Experimental results

Experiments find that Li (Im-3m, bcc, to fcc (cF4, Cu type), 298 K) has a transition pressure of 7.5 GPa.
Experiment gives LiInCr4O8 (cubic spinel, to tetragonal HP-1 phase, incomplete, coexists with cubic phase; approximate onset, 298 K) a transition pressure of 14 GPa.
Experiments find that AgNO3 has a transition pressure of 0.9316 GPa.
Experiments find that PbZr0.95Ti0.05O3 (ceramic, rhombohedral ferroelectric, to orthorhombic antiferroelectric, hydrostatic loading) has a transition pressure of 0.32 GPa.
Experiments find that BaSe (Fm-3m, NaCl type, to CsCl type) has a transition pressure of 6 GPa.
Experiments find that MgSiO3 (perovskite, to post-perovskite (CaIrO3-type), 2400 K) has a transition pressure of 113 GPa.
Experiment gives FeS (tetragonal, to hexagonal, partial transformation) a transition pressure of 0.4 GPa.
Experiments find that Cr2Ge2Te6 (to high-pressure crystalline phase) has a transition pressure of 18 GPa.